Values from experiment

formula & method & magnetic order \\
\hline
CeNi2Sn2 & experiment & antiferromagnetic \\
TbAs (Fm-3m, type II, moments parallel to k) & experiment & antiferromagnetic \\
Fe3N (ε, ordered stoichiometric, slowly cooled) & experiment & ferromagnetic \\
Co2ScSn & experiment & ferromagnetic \\
LaMnPO & experiment & antiferromagnetic \\
Sr2IrO4 (I41/acd, layered perovskite, canted, with weak ferromagnetism) & experiment & antiferromagnetic \\
HoRh2Si2 (4.2 K) & experiment & antiferromagnetic \\
PrPt2 & experiment & ferromagnetic \\